Reported measurements

When Nd is measured, the heat of fusion is 6.81 kJ/mol. When Si (cubic) is measured, the heat of fusion is 50.55 kJ/mol. Researchers measured Hg2Na and found that its heat of fusion is 26 kJ/mol. Researchers measured LiF (Fm-3m, NaCl type) and found that its heat of fusion is 27.09 kJ/mol. Researchers measured FeBr2 and found that its heat of fusion is 54 kJ/mol. Researchers measured Zn (hcp) and found that its heat of fusion is 7.32 kJ/mol. Researchers measured Ge and found that its heat of fusion is 37.03 kJ/mol. Researchers measured Ag and found that its heat of fusion is 11.09 kJ/mol. Researchers measured CaMg(SiO3)2 and found that its heat of fusion is 128 kJ/mol. Researchers measured FeCl3 and found that its heat of fusion is 43.1 kJ/mol. Researchers measured NaNO3 and found that its heat of fusion is 15 kJ/mol. Researchers measured NaBr and found that its heat of fusion is 26.23 kJ/mol. When NbO (cubic) is measured, the heat of fusion is 85 kJ/mol. When TiO2 (P42/mnm, rutile) is measured, the heat of fusion is 58 kJ/mol. When KBr is measured, the heat of fusion is 25.7 kJ/mol. When SnCl2 (rhombic) is measured, the heat of fusion is 12.6 kJ/mol. When Ca3(PO4)2 is measured, the heat of fusion is 167.36 kJ/mol. When P (white) is measured, the heat of fusion is 0.6 kJ/mol. When CaAl2Si2O8 is measured, the heat of fusion is 123.09 kJ/mol. When Br2 (solid) is measured, the heat of fusion is 10.54 kJ/mol. When MgSiO3 (enstatite, metastable congruent melting) is measured, the heat of fusion is 77 kJ/mol. When MnBr2 is measured, the heat of fusion is 33.5 kJ/mol. Researchers measured Pd and found that its heat of fusion is 16.9 kJ/mol. When CaCl2 is measured, the heat of fusion is 28.4 kJ/mol.